Reported measurements

By experiment, one obtains for TiO2 (Ti 2p3/2, for Ti) a core-level binding energy of 458.9 eV.
Measurements on SiO2 (powder, Si 2p, for Si) yield a core-level binding energy of 102.3 eV.